Experimental results

As measured, Al0.087Ga0.913N is found to have an electronic permittivity of 5.01.
As measured, Ge (below interband, above phonon frequencies) is found to have an electronic permittivity of 16.
As measured, SnO2 (P42/mnm, rutile) is found to have an electronic permittivity of 4.
NaI (Fm-3m, rock-salt, square of optical refractive index) was studied experimentally, and its electronic permittivity equals 2.91.
GaP (300 K) was studied experimentally, and its electronic permittivity equals 9.04.
CoO (295 K) was studied experimentally, and its electronic permittivity equals 4.95.
As measured, GaAs is found to have an electronic permittivity of 10.92.
SiC (α, from n squared) was studied experimentally, and its electronic permittivity equals 6.7.
ZnTe (300 K) was studied experimentally, and its electronic permittivity equals 7.28.
CsCl (optical frequency) was studied experimentally, and its electronic permittivity equals 2.62.
As measured, NaN3 is found to have an electronic permittivity of 2.2.
As measured, Ga0.7In0.3Sb (polycrystal, 300 K) is found to have an electronic permittivity of 16.
Si (from n squared) was studied experimentally, and its electronic permittivity equals 11.7.
Al0.2Ga0.8N (film, in the basal plane) was studied experimentally, and its electronic permittivity equals 4.77.
As measured, BP (300 K) is found to have an electronic permittivity of 7.8.
As measured, GaAs0.65Sb0.35 (film, 77 K) is found to have an electronic permittivity of 10.3.